Experimental results

Task: give the experimental result for MgCl2.
Answer: melting point 707 °C